Measured properties

## FeS2 (marcasite, specific gravity of mineral)
Measured results
density: 4.89 g/cm³

## K3Cs6Sb(GaSb3) (hexagonal, calculated from X-ray cell)
Measured results
density: 4.075 g/cm³

## Na0.41K0.59AlSi3O8 (synthetic high-temperature alkali feldspar series)
Measured results
density: 2.562 g/cm³

## Ca3Al2O6 (Pa-3, cubic)
Measured results
density: 3.02 g/cm³

## Be3Al2Si6O18 (beryl, emerald)
Measured results
density: 2.69 g/cm³

## U (Im-3m, γ, bcc, 1078 K)
Measured results
density: 18.062 g/cm³

## Ba (bcc, 293 K)
Measured results
density: 3.62 g/cm³

## Sn (beta, 298 K)
Measured results
density: 7.29 g/cm³

## MgAl2O4
Measured results
density: 3.55 g/cm³

## Be17Nb2 (hR19)
Measured results
density: 3.23 g/cm³

## In2Te3 (defect zincblende, solid at the melting point, 940 K)
Measured results
density: 5.77 g/cm³

## BaF2 (0.2 mol% Ce-doped)
Measured results
density: 4.89 g/cm³

## Al23O27N5 (ceramic, ALON, cubic, 293 K)
Measured results
density: 3.69 g/cm³

## Al(OH)3 (gibbsite (α), monoclinic)
Measured results
density: 2.441 g/cm³

## Al2Si4O10(OH)2 (pyrophyllite)
Measured results
density: 2.659 g/cm³

## Ta (298 K)
Measured results
density: 16.66 g/cm³

## K2WO4(H2O)2
Measured results
density: 3.12 g/cm³

## Ce0.06Zr0.94O2 (P42/nmc, ceramic, tetragonal, sintered, fully dense, grain size about 150 nm)
Measured results
density: 6.12 g/cm³

## GeAsSe (orthorhombic, calculated from X-ray cell)
Measured results
density: 5.03 g/cm³

## CuFeS2 (chalcopyrite, specific gravity)
Measured results
density: 4.2 g/cm³

## SiSe2
Measured results
density: 3.665 g/cm³

## ThO2 (Fm-3m, fluorite, theoretical density)
Measured results
density: 9.9994 g/cm³

## Zn (hcp)
Measured results
density: 7.17 g/cm³

## Ag (650 K)
Measured results
density: 10.279 g/cm³

## Al2SiO5 (sillimanite, approximate, natural mineral)
Measured results
density: 3.24 g/cm³

## AlB2
Measured results
density: 3.15 g/cm³

## Nb3Sb (Pm-3n, β-W)
Measured results
density: 9.126 g/cm³

## SrBr2 (tetragonal, 298 K)
Measured results
density: 4.216 g/cm³

## Fe3Si4O10(OH)2 (minnesotaite)
Measured results
density: 3.01 g/cm³

## AgCuS (Cmcm, stromeyerite, calculated from X-ray cell)
Measured results
density: 6.26 g/cm³

## SrTiO3 (cubic)
Measured results
density: 5.13 g/cm³

## Ru (hcp, 298 K)
Measured results
density: 12.1 g/cm³